Values from experiment

Q: What static permittivity has been measured for Y3Fe5O12 (ceramic, garnet)?
A: 16.